Measured properties

Experiments find that SrS (fcc) has a unit cell of a = 6.02 Å. Experiments find that Sm2Si2O7 (powder, type F (triclinic)) has a unit cell of a = 8.51 Å, b = 12.87 Å, c = 5.37 Å. Experiments find that CdFeSnS4 has a unit cell of a = 10.61 Å. Experiments find that NaClO4 (H0_5 type, cubic, 618 K) has a unit cell of a = 7.17 Å. Experiment gives HoPd2P2 (I4/mmm, powder, ThCr2Si2 type) a unit cell of a = 4.02 Å, c = 9.83 Å. Experiment gives Dy2Fe9Al8 (R-3m, Th2Zn17 type) a unit cell of a = 8.77 Å, c = 12.64 Å. Experiments find that KF (Fm-3m, rock-salt, 298 K) has a unit cell of a = 5.35 Å. Experiments find that Sn24P19.3Cl0.8I7.2 (clathrate-I) has a unit cell of a = 10.93 Å. Experiment gives NH4ClO4 (cubic, above 240 C) a unit cell of a = 7.63 Å. Experiment gives BeS (F-43m, zincblende) a unit cell of a = 4.85 Å. Experiments find that K2S2O6 (K1_1 type) has a unit cell of a = 9.8 Å, c = 6.3 Å. Experiment gives LaNb8O14 a unit cell of a = 9.19 Å, b = 10.34 Å, c = 5.96 Å. Experiment gives MgFeTaO5 (pseudobrookite, Cmcm setting, 293 K) a unit cell of a = 3.79 Å, b = 10 Å, c = 10.18 Å. Experiments find that TiBe2 (Fd-3m, MgCu2 type (C15)) has a unit cell of a = 6.44 Å. Experiment gives (PbS)1.13TaS2 (orthorhombic misfit layer, PbS sublattice) a unit cell of a = 5.8 Å. Experiments find that Cu2GeS3 (diamond type) has a unit cell of a = 5.3 Å. Experiments find that Ag2CdGeS4 (orthorhombic) has a unit cell of c = 6.55 Å. Experiment gives Ce (Fm-3m, ccp, 298 K) a unit cell of a = 5.16 Å. Experiments find that BiSe (hexagonal) has a unit cell of a = 4.18 Å, c = 22.8 Å. Experiment gives Rb22W32O107 (I-4) a unit cell of a = 15.97 Å, c = 10.1 Å. Experiments find that Fe17Gd2 (R-3m, powder, Th2Zn17 type) has a unit cell of a = 8.52 Å, c = 12.42 Å. Experiments find that Pr8CoGa3 (P63mc, Pr8CoGa3 type) has a unit cell of a = 10.49 Å, c = 6.91 Å. Experiments find that PuF4 (monoclinic) has a unit cell of a = 12.62 Å. Experiment gives Ag0.9La3SiS7 (hexagonal) a unit cell of a = 10.42 Å, c = 5.78 Å. Experiments find that TmGaMnO4 (R-3m, (1,1)-type) has a unit cell of a = 3.46 Å, c = 25.69 Å. Experiment gives Co3O4 (cubic) a unit cell of a = 8.06 Å. Experiment gives Ca2Al2SiO7 (P-421m, powder, gehlenite) a unit cell of a = 7.69 Å, c = 5.07 Å. Experiment gives GdBa2Cu3O7 (nominal O7) a unit cell of a = 3.84 Å. Experiment gives Ti0.323Co0.677 (TiCo2(h), hexagonal) a unit cell of a = 4.71 Å, c = 15.37 Å. Experiment gives Cr5O12 a unit cell of c = 8.18 Å. Experiment gives KMnF3 (perovskite) a unit cell of a = 4.18 Å. Experiments find that DyB66 (cubic) has a unit cell of a = 23.45 Å.